Values from experiment

In the laboratory, Mg2Si0.5Sn0.5 (1.9e+20 carriers per cm³, density-of-states, from Sommerfeld coefficient, Sb-doped (y = 0.01)) shows an electron mass of 0.9 m_e.
According to lab measurements, GaAs (recommended value) has an electron mass of 0.066 m_e.
In the laboratory, SnO2 (P42/mnm, rutile, in the basal plane) shows an electron mass of 0.3 m_e.
According to lab measurements, SiC (P63mc, 6H, geometric mean of the M-Gamma and M-K masses, in the basal plane) has an electron mass of 0.42 m_e.
According to lab measurements, Si (Fd-3m, diamond, transverse, 300 K) has an electron mass of 0.19 m_e.
In the laboratory, SnO2 (film, 2.8e+20 carriers per cm³, F-doped, 1.04% F:Sn, optical mass, 298 K) shows an electron mass of 0.31 m_e.
According to lab measurements, AlSb (F-43m, (100) minimum, longitudinal) has an electron mass of 1 m_e.
In the laboratory, SiC shows an electron mass of 0.6 m_e.
In the laboratory, Ti0.99Nb0.01O2 (I41/amd, film, anatase, Drude fit, degenerately Nb-doped, epitaxial (012) film, along c) shows an electron mass of 2 m_e.
In the laboratory, CdS (average over directions if wurtzite) shows an electron mass of 0.21 m_e.
According to lab measurements, Ge (1.1e+19 carriers per cm³, conductivity (optical) mass from free-carrier susceptibility, heavily doped n-type) has an electron mass of 0.21 m_e.
In the laboratory, Ge (density-of-states, 4 K) shows an electron mass of 0.55 m_e.